Q: What Knoop hardness has been measured for SiC (ceramic, 1000 g load, mixed 4H/6H, powder with 3.36 wt% O, 3.15 g/cm3)?
A: 20 GPa.

Task: give the experimental result for Al2O3 (ceramic, α, approximate value).
Answer: Knoop hardness 22 GPa

Q: What Knoop hardness has been measured for TaSi2 (hexagonal)?
A: 14 GPa.

Task: give the experimental result for Al6Si2O13 (ceramic, mullite, grain-growth annealed (M-75), load 2.94 N).
Answer: Knoop hardness 11 GPa

Q: What Knoop hardness has been measured for BN (F-43m, (001) face, zincblende, load 4.9 N, along [110], 298 K)?
A: 30 GPa.

Q: What Knoop hardness has been measured for SiC (ceramic, densified with 0.5 wt% B4C and 2 wt% C, mostly 6H with some 15R, 298 K)?
A: 21 GPa.

Task: give the experimental result for Al2O3 (ceramic, load 137.29 N, 99.5% pure, sintered).
Answer: Knoop hardness 12 GPa

Q: What Knoop hardness has been measured for C (Fd-3m, diamond, approximate guide value, abrasive grain)?
A: 80 GPa.

Task: give the experimental result for Al2O3 (ceramic, cutting-tool ceramic).
Answer: Knoop hardness 16 GPa

Q: What Knoop hardness has been measured for Al2O3 (R-3c, corundum, α)?
A: 16 GPa.

Task: give the experimental result for LiNbO3 ((0001) face, long edge of indenter along [11-20], along [11-20], 298 K).
Answer: Knoop hardness 5.6 GPa

Q: What Knoop hardness has been measured for CaF2 (cubic, minimum over indenter orientations and crystal faces)?
A: 1.6 GPa.

Q: What Knoop hardness has been measured for MgAl2O4 (polycrystal, minimum versus grain size, 100 um grains, 0.5 kg load, 298 K)?
A: 14 GPa.

Q: What Knoop hardness has been measured for Al6Si2O13 (ceramic, mullite, grain-growth annealed (M-80), load 5.88 N)?
A: 9.8 GPa.

Task: give the experimental result for Mo2C (hexagonal).
Answer: Knoop hardness 17 GPa

Task: give the experimental result for C (Fd-3m, (111) face, diamond, type II, load 4.9 N, along [1-10], 298 K).
Answer: Knoop hardness 72 GPa